Values from experiment

Measurements on Ba2NaNb5O15 (296 K) yield a piezoelectric coefficient e24 of 3.4 C/m².